In the laboratory, Mo (for H, 522 to 622 K) shows a diffusion prefactor D0 of 7.6e-05 cm²/s.
According to lab measurements, Si (singly negative vacancy term, scales n/ni, for P) has a diffusion prefactor D0 of 4.44 cm²/s.
According to lab measurements, U (polycrystal, γ, for Co, 1056 to 1262 K) has a diffusion prefactor D0 of 0.000351 cm²/s.
According to lab measurements, Ti (Im-3m, β (bcc), low-temperature range of non-Arrhenius data, for Ti, 1173 to 1523 K) has a diffusion prefactor D0 of 0.00036 cm²/s.
In the laboratory, Mg (for He, 673 to 848 K) shows a diffusion prefactor D0 of 60 cm²/s.
In the laboratory, Cu2O (in growing oxide scale on Cu, with vacancy concentration gradient, for Cu, 1073 to 1273 K) shows a diffusion prefactor D0 of 0.0358 cm²/s.
In the laboratory, Cu0.708Ni0.188Zn0.104 (polycrystal, for Zn, 1073 to 1313 K) shows a diffusion prefactor D0 of 0.36 cm²/s.
In the laboratory, Si (ion-implanted nitrogen, for N) shows a diffusion prefactor D0 of 0.87 cm²/s.
According to lab measurements, Si (positive-defect contribution to intrinsic diffusivity, for B) has a diffusion prefactor D0 of 0.76 cm²/s.
In the laboratory, Mg1.86Fe0.14SiO4 (olivine, for Ni, along c, 1422 to 1507 K) shows a diffusion prefactor D0 of 1.1e-05 cm²/s.
According to lab measurements, Pb0.965Sn0.035 (for Sn) has a diffusion prefactor D0 of 0.21 cm²/s.
According to lab measurements, Au0.83Ag0.17 (110Ag tracer, for Ag, 923 to 1283 K) has a diffusion prefactor D0 of 0.09 cm²/s.
In the laboratory, V (polycrystal, for N, 408 to 553 K) shows a diffusion prefactor D0 of 0.0092 cm²/s.
According to lab measurements, InAs (self-diffusion, for In) has a diffusion prefactor D0 of 600000 cm²/s.
In the laboratory, Si3N4 (amorphous, for Na) shows a diffusion prefactor D0 of 4.3e-08 cm²/s.
According to lab measurements, PbTe (p-type, for Pb, 523 to 773 K) has a diffusion prefactor D0 of 2.9e-05 cm²/s.